Laboratory data

## Y
Measured results
transverse speed of sound: 2.4 km/s

## MgO (along [111], 293 K)
Measured results
transverse speed of sound: 5.68 km/s

## Fe2SiO4 (Pnma, olivine, Hill average from measured single-crystal elastic constants, 298 K)
Measured results
transverse speed of sound: 3.401 km/s

## BeO (P63mc, wurtzite, Hill average from single-crystal constants, 298 K)
Measured results
transverse speed of sound: 7.411 km/s